Measured properties

- BN (P63/mmc, hexagonal, indirectly deduced from temperature dependence of lifetime): exciton binding energy (measured) 740 meV
- GaN (P63mc, wurtzite, exciton Rydberg): exciton binding energy (measured) 28 meV
- CuCl: exciton binding energy (measured) 190 meV
- AlN (low temperature): exciton binding energy (measured) 49 meV
- GaN (P63mc, film, wurtzite, A exciton, 4/3 of n=1 to n=2 separation): exciton binding energy (measured) 26 meV
- ZnO (P63mc, zincite, C valence band, 15 to 300 K): exciton binding energy (measured) 63 meV
- BN (P63/mmc, hexagonal): exciton binding energy (measured) 130 meV
- GaSe: exciton binding energy (measured) 22 meV